Some typical values of the band-gap energy are 6.2 eV for aluminum nitride and 0 eV for YbAlB4.